Laboratory data

Researchers measured (SnS)1.2(TiS2)2 (polycrystal, G2, intralayer shear, from VT2 and density, textured polycrystal, in the basal plane) and found that its shear modulus is 21.4 GPa.

Researchers measured Ir and found that its shear modulus is 214 GPa.

When Al2O3 is measured, the shear modulus is 148.2 GPa.

When Ti (120 K) is measured, the shear modulus is 48.8 GPa.

When Ag (0 K) is measured, the shear modulus is 31.1 GPa.

Researchers measured Y (polycrystal, 298 K) and found that its shear modulus is 25 GPa.

Researchers measured Bi (single-crystal value for (111)[10-1] glide system) and found that its shear modulus is 9.51 GPa.

When Zr (polycrystal, crystal bar) is measured, the shear modulus is 33.1 GPa.

When TiZrHfBeCu0.5Ni0.5 (amorphous) is measured, the shear modulus is 38.6 GPa.

When Ce (polycrystal, 298 K) is measured, the shear modulus is 12 GPa.

When MgO (cubic) is measured, the shear modulus is 130.3 GPa.

Researchers measured Cr (treated as isotropic solid) and found that its shear modulus is 121 GPa.

When V (isotropic aggregate, 293 K) is measured, the shear modulus is 46.9 GPa.

Researchers measured Ti3AlC2 (P63/mmc) and found that its shear modulus is 124 GPa.

When Ti (polycrystal) is measured, the shear modulus is 40.6 GPa.

Researchers measured Au (624 K) and found that its shear modulus is 21.1 GPa.